K2S4 by measurement -> formation enthalpy -119 kcal/mol